YbAs is metallic, so its bandgap is 0 eV. RuAs2 is a semiconductor whose bandgap is approximately 0.8 eV. Pb2As2S5 has a 1.64 eV bandgap. It takes about 2.5 eV to lift an electron across the bandgap of AsSBr.